{"formula": "SiO2 (amorphous, Spectrosil fused silica)", "source": "experimental", "density [g/cm³]": 2.2}
{"formula": "MnO2 (293 K)", "source": "experimental", "density [g/cm³]": 4.8}
{"formula": "PbFe(AsO4)(OH) (Pmc21, gabrielsonite)", "source": "experimental", "density [g/cm³]": 6.7}
{"formula": "MgHPO4(H2O)3 (newberyite, natural crystal)", "source": "experimental", "density [g/cm³]": 2.1}
{"formula": "MgCO3 (R-3c, magnesite)", "source": "experimental", "density [g/cm³]": 3}
{"formula": "CsClO3 (R3m)", "source": "experimental", "density [g/cm³]": 3.6}
{"formula": "BaB2O4 (beta, 298 K)", "source": "experimental", "density [g/cm³]": 3.9}
{"formula": "ErBe13", "source": "experimental", "density [g/cm³]": 3.5}